Experiments find that Cs4Sn5S12(H2O)2 (orthorhombic, calculated from lattice parameters) has a density of 3.39 g/cm³.

Experiment gives BiBr3 a density of 5.69 g/cm³.

Experiments find that Mn3Al2(SiO4)3 (Ia-3d, spessartine, approximate, near-pure mineral, from specific gravity) has a density of 4.18 g/cm³.

Experiments find that BeAlSiO4(OH) (euclase) has a density of 3.08 g/cm³.

Experiments find that MoO3 (299 K) has a density of 4.696 g/cm³.

Experiment gives TaN (Fm-3m, δ, NaCl type) a density of 15.6 g/cm³.

Experiments find that Si3O6(H2O) (silhydrite, calculated from X-ray cell) has a density of 2.116 g/cm³.

Experiments find that Cu (288 K) has a density of 8.843 g/cm³.

Experiment gives HgBr2 (orthorhombic) a density of 6.11 g/cm³.

Experiments find that Sb (compressed, 298 K) has a density of 6.691 g/cm³.

Experiment gives Mg5(CO3)4(OH)2(H2O)4 (hydromagnesite, specific gravity) a density of 2.25 g/cm³.

Experiment gives Cu20Sn6 (P63, ζ-bronze, directly measured density) a density of 8.95 g/cm³.